Values from experiment

[measured] ZnO (P63mc, powder, wurtzite, E1, calcined at 600 °C, 298 K): zone-centre LO phonon = 582 cm⁻¹